Measured properties

compound	microindentation hardness (lab-measured) [kgf/mm²]
Zr2Si (tetragonal)	1230
TiC (Fm-3m, rock salt (B1), 50 g load, mean value)	3200
InSb	220
FeS	380
NbSi2 (hexagonal)	700
TiSi2 (orthorhombic, approximate)	850
MoSi2 (cast, load 50 g)	707